Take the gap of OsAs2 to be 0.9 eV. The gap of IrOs3 is 0 eV, as it is metallic. OsTi is a metal, with no gap. The valence and conduction bands of OsSi2 are separated by about 1.4 eV. What is the gap of YbOs4Sb12? It has none, as it is a metal. OsZrP is a metal (E_g = 0 eV). OsV3 is a metallic conductor, and has no gap. YOs4P12 is a metal, with no gap. OsBe2 has no gap: it is a metal. Os2Si3 is a semiconductor whose gap is about 2.3 eV.